Values from experiment

Q: What Abbe number has been measured for Y2O3 (ceramic)?
A: 36.

Task: give the experimental result for ZnS (F-43m, sphalerite).
Answer: Abbe number 16

Q: What Abbe number has been measured for SiO2 (amorphous, fused quartz)?
A: 68.

Q: What Abbe number has been measured for ZnS (infrared Abbe number, 3-5 um band)?
A: 109.

Q: What Abbe number has been measured for NaCl (for 8-12 um infrared band, not visible)?
A: 19.